Reported measurements

## BaO2 (I4/mmm, C11)
Measured results
unit cell: a = 3.79 Å

## NH4NiPO4(H2O) (orthorhombic)
Measured results
unit cell: a = 5.588 Å, b = 4.763 Å, c = 8.777 Å

## Ti2B5 (P63/mmc, W2B5 type)
Measured results
unit cell: a = 2.98 Å, c = 13.98 Å

## Ca3MnSb4O14 (ingersonite)
Measured results
unit cell: a = 7.287 Å, c = 17.679 Å

## NH4Cl (Pm-3m, CsCl type, 293 K)
Measured results
unit cell: a = 3.86 Å

## Li2Ge3Sb2Te7 (cubic)
Measured results
unit cell: a = 6.032 Å

## LuMnO3 (P63cm)
Measured results
unit cell: a = 6.045 Å, c = 11.394 Å

## Y2Co14B (powder, 2:14:1 structure)
Measured results
unit cell: a = 8.63 Å